Reported measurements

SiO2 (tridymite, 298 K) by measurement -> density 2.265 g/cm³
Ca2MnO3.9F0.1 (I4/mmm, powder, K2NiF4 type, from measured lattice constants, 298 K) by measurement -> density 4.047 g/cm³
Na0.3CrS2(H2O) (schöllhornite, calculated from X-ray cell) by measurement -> density 2.74 g/cm³
In5Sn6.13Pb1.87Sb10.12Bi2.88Se35 (monoclinic, calculated from unit cell) by measurement -> density 6.335 g/cm³
Au0.835Cu0.165 (298 K) by measurement -> density 17.95 g/cm³
HgEuGeSe4 (orthorhombic, calculated from X-ray cell) by measurement -> density 6.606 g/cm³
SiO2 (amorphous, fused quartz, quartz fibre) by measurement -> density 2.2 g/cm³
K2B2H6O2 (cubic) by measurement -> density 1.39 g/cm³
Zn (wrought, 298 K) by measurement -> density 7.19 g/cm³
Ta (298 K) by measurement -> density 16.4 g/cm³
Pb5Bi4S11 (Cmcm, bursaite) by measurement -> density 6.56 g/cm³
Cu2Cl(OH)3 (atacamite) by measurement -> density 3.77 g/cm³
ZrSiO4 (tetragonal) by measurement -> density 4.56 g/cm³
Ca5(AsO4)3(OH) (apatite, calculated from unit cell) by measurement -> density 3.73 g/cm³
Fe2TiO4 (ulvospinel) by measurement -> density 4.78 g/cm³
Au0.863Ag0.137 by measurement -> density 18.1 g/cm³
SiC (ceramic, hot-pressed with sintering aids, near fully dense) by measurement -> density 3.2 g/cm³
SrBr2 (Eu2+-doped) by measurement -> density 4.22 g/cm³
Cu (unannealed, 283 K) by measurement -> density 8.906 g/cm³
ZnS (polycrystal, CVD from elemental sulfur, preliminary data) by measurement -> density 4.09 g/cm³
BaC2 (tetragonal) by measurement -> density 3.895 g/cm³
CaS2O3(H2O)6 (298 K) by measurement -> density 1.87 g/cm³
PbWO4 (P21/c, raspite, monoclinic, 298 K) by measurement -> density 8.46 g/cm³
Mg (P63/mmc, HCP, 298 K) by measurement -> density 1.74 g/cm³